Experimental results

By experiment, one obtains for Na0.49Bi0.49Ba0.02TiO3 (rhombohedral perovskite, poled at 3 kV/mm, maximum, pseudocubic axes, along [110], 298 K) a piezoelectric coefficient d33 of 65 pC/N.
By experiment, one obtains for Pb(Zr0.53Ti0.47)O3 (ceramic, poled) a piezoelectric coefficient d33 of 210 pC/N.
By experiment, one obtains for Bi0.71Ba0.29Fe0.71Ti0.29O3 (ceramic, with 1.2 mol% MnO2 added) a piezoelectric coefficient d33 of 169 pC/N.
Measurements on PbZr0.282Ti0.318Zn0.1333Nb0.2667O3 (ceramic, 97% dense, sintered at 880 C for 4 h) yield a piezoelectric coefficient d33 of 460 pC/N.